Laboratory data

| formula | unit cell, experimental |
|---|---|
| KBr (rock salt) | a = 6.59 Å |
| Ge (Fd-3m, diamond, undoped, 298 K) | a = 5.66 Å |
| Si3N4 (P63/m, β) | a = 7.61 Å, c = 2.91 Å |
| YbFe2O4 (R-3m, (1,1)-type) | c = 25.11 Å |
| Gd2Zr2O7 (Fd-3m, powder, pyrochlore, approximate, 1373 K) | a = 10.65 Å |
| Ba2CdCoAl2F14 (BaMnGaF7 type) | a = 13.67 Å, b = 5.23 Å, c = 14.56 Å |
| RhVO4 (P42/mnm, rutile) | a = 4.61 Å, c = 2.92 Å |
| Li4GeS4 (orthorhombic) | a = 14.11 Å |
| K6HgS4 (hexagonal) | a = 9.98 Å, c = 7.65 Å |
| CsZnDyTe3 (orthorhombic, 153 K) | a = 4.38 Å, b = 16.71 Å, c = 11.62 Å |
| Cd3P2 (P42/nmc, tetragonal, 300 K) | a = 8.75 Å |
| Mg1.5FeSn0.5O4 (Fd-3m, spinel) | a = 8.53 Å |
| Ti0.21Co0.79 (cubic TiCo3) | a = 3.6 Å |
| Ag2S (high-temperature modification 1, high-temperature modification) | a = 4.89 Å |
| MnO (Fm-3m, NaCl structure, chemical cell, below magnetic ordering, 80 K) | a = 4.43 Å |
| HoRe2 (P63/mmc, MgZn2 type (C14)) | a = 5.38 Å, c = 8.79 Å |